- GdIn3 (Pm-3m, AuCu3 type): Néel temperature (lab-measured) 45 K